[experimental] CsB3O5 (approximate): birefringence = 0.059
[experimental] Al2O3 (R-3c, corundum, natural sapphire, optically negative): birefringence = 0.008
[experimental] CaCO3 (chalk pigment): birefringence = 0.172
[experimental] LiNbO3 (at 2600 nm): birefringence = 0.0734
[experimental] CaTiSiO5 (at 589 nm, titanite, maximum birefringence): birefringence = 0.121
[experimental] BaSO4 (Pnma, at 589 nm, baryte): birefringence = 0.01
[experimental] BaSO4 (at 589 nm, baryte): birefringence = 0.01
[experimental] MnPO4 (at 589 nm, purpurite): birefringence = 0.07
[experimental] LiAlSi2O6 (at 589 nm, spodumene): birefringence = 0.015
[experimental] CsBe2BO3F2 (R32, at 1014 nm): birefringence = 0.058
[experimental] CaCO3 (at 589 nm, calcite): birefringence = 0.18
[experimental] Be3Al2Si6O18 (P6/mcc, beryl, natural blue-green, up to 1.2% Fe, 0.08% Cr, 0.06% V): birefringence = 0.006
[experimental] SiO2 (at 589 nm, tridymite, orthorhombic): birefringence = 0.003
[experimental] Ca2B5SiO9(OH)5 (at 589 nm, howlite): birefringence = 0.02
[experimental] Be3Al2Si6O18 (beryl, natural emerald, Cr-bearing, typical value): birefringence = 0.006
[experimental] Mg4Si6O15(OH)2(H2O)6 (at 589 nm, sepiolite): birefringence = 0.02
[experimental] KH2PO4 (green light, optically negative): birefringence = 0.041
[experimental] YFeO3 (n_a - n_b, light along c, wavelengths 1100-1800 nm; later compensator data somewhat smaller): birefringence = 0.034
[experimental] CaZnSiO4(H2O) (at 589 nm, clinohedrite): birefringence = 0.007
[experimental] NaBeSi3O7(OH) (at 589 nm, eudidymite): birefringence = 0.006
[experimental] CaTiSiO5 (at 589 nm, sphene (titanite)): birefringence = 0.12
[experimental] ZrSiO4 (at 589 nm, zircon): birefringence = 0.05
[experimental] PbFe2(AsO4)2(OH)2 (at 589 nm, carminite): birefringence = 0.01
[experimental] Be3Al2Si6O18 (P6/mcc, at 589 nm, beryl, aquamarine variety): birefringence = 0.006
[experimental] Be3Al2Si6O18 (beryl, hydrothermal synthetic emerald, Cr-doped, contains water): birefringence = 0.005
[experimental] AgGaS2 (negative (ne < no)): birefringence = 0.053
[experimental] Pb2CO3Cl2 (at 589 nm, phosgenite): birefringence = 0.028
[experimental] NaMg3Al6(BO3)3Si6O18(OH)4 (dravite tourmaline): birefringence = 0.018
[experimental] CaWO4 (I41/a, at 589 nm, scheelite): birefringence = 0.017
[experimental] CaSiO3 (at 589 nm, wollastonite, maximum birefringence): birefringence = 0.014
[experimental] FeCO3 (at 589 nm, siderite): birefringence = 0.239
[experimental] TiO2 (Pbca, brookite): birefringence = 0.12